Reported measurements

CaSO4 (anhydrite, 298 K) | measured | elastic constant C13 15 GPa
NH4H2PO4 (tetragonal, 293 K) | measured | elastic constant C13 18.9 GPa
Ba2NaNb5O15 (orthorhombic 2mm) | measured | elastic constant C13 50 GPa
Mg0.845Fe0.155SiO3 (bronzite (orthopyroxene), 84.5 percent MgSiO3) | measured | elastic constant C13 57 GPa
Dy (hexagonal, 4.2 K) | measured | elastic constant C13 19.6 GPa
AlPO4 (berlinite) | measured | elastic constant C13 9.6 GPa
RbH2PO4 (I-42d, tetragonal, 293 K) | measured | elastic constant C13 14.92 GPa
SiO2 (β, 873 K) | measured | elastic constant C13 33 GPa
Cd | measured | elastic constant C13 40 GPa
MgSO4(H2O)7 (orthorhombic, 298 K) | measured | elastic constant C13 18.2 GPa
Ca0.591Na0.409Mg0.591Al0.409Si2O6 (omphacite, hydrous, about 710 ppm water) | measured | elastic constant C13 70 GPa
Sc (hcp, 298 K) | measured | elastic constant C13 29.4 GPa